Laboratory data

compound	diffusion prefactor D0 (measured) [cm²/s]
Au0.525Cd0.475 (198Au tracer, for Au, 627 to 873 K)	0.23
CaAl2Si2O8 (anorthite, dry, 1 bar, for O, 1073 to 1573 K)	9e-06